Experimental results

Task: give the experimental result for CuIn(Se0.75S0.25)2 (film, solar cell absorber layer).
Answer: band gap 1.12 eV

Task: give the experimental result for SiC (P63mc, 6H).
Answer: band gap 2.99 eV

Q: What band gap has been measured for PbSe (direct, approximate, optical absorption, 300 K)?
A: 0.28 eV.

Task: give the experimental result for Si (amorphous).
Answer: band gap 1.5 eV

Task: give the experimental result for Mg2Si (Fm-3m, antifluorite, indirect, approximate, 298 K).
Answer: band gap 0.6 eV

Q: What band gap has been measured for CdSiAs2?
A: 1.55 eV.

Task: give the experimental result for Cu2O.
Answer: band gap 1.9 eV

Task: give the experimental result for Xe (solid, between occupied and unoccupied single-particle bands).
Answer: band gap 9.3 eV